Laboratory data

[measured] Nd2O3 (298.15 K): formation enthalpy = -1810 kJ/mol
[measured] TlOH: formation enthalpy = -238 kJ/mol
[measured] PtS2 (298 K): formation enthalpy = -110 kJ/mol
[measured] CaAl2Si2O7(OH)2(H2O) (lawsonite, 298 K): formation enthalpy = -4870 kJ/mol
[measured] Ta5Si (298 K): formation enthalpy = -135 kJ/mol
[measured] TiO (α, 298 K): formation enthalpy = -518 kJ/mol
[measured] CaSO3 (298 K): formation enthalpy = -1160 kJ/mol
[measured] KNO2 (298 K): formation enthalpy = -370 kJ/mol
[measured] NH4HCO3 (298 K): formation enthalpy = -847 kJ/mol
[measured] Cu4SnS4 (298 K): formation enthalpy = -328 kJ/mol
[measured] NH4ClO4 (solid, 298 K): formation enthalpy = -295 kJ/mol
[measured] NH4N3 (solid, 298 K): formation enthalpy = 116 kJ/mol
[measured] CrF4 (298 K): formation enthalpy = -1200 kJ/mol
[measured] VC0.88 (298.15 K): formation enthalpy = -102 kJ/mol
[measured] MgO (microcrystalline, 298 K): formation enthalpy = -602 kJ/mol
[measured] SiO2(H2O) (amorphous): formation enthalpy = -1190 kJ/mol
[measured] CoO: formation enthalpy = -238 kJ/mol
[measured] MgSeO4 (298 K): formation enthalpy = -969 kJ/mol
[measured] TiN (298 K): formation enthalpy = -336 kJ/mol
[measured] Na2CO3(H2O)7 (Pbca, 298 K): formation enthalpy = -3200 kJ/mol
[measured] Co(NH3)4Cl3 (trans isomer of [Co(NH3)4Cl2]Cl): formation enthalpy = -877 kJ/mol
[measured] SeBr4 (298.15 K): formation enthalpy = -70 kJ/mol
[measured] BaCO3 (298 K): formation enthalpy = -1220 kJ/mol
[measured] Ba(OH)2(H2O)8 (298 K): formation enthalpy = -3340 kJ/mol